{"formula": "I (orthorhombic)", "source": "experimental", "melting point [°C]": 113.4}
{"formula": "TlF (Fmmm, orthorhombic)", "source": "experimental", "melting point [°C]": 327}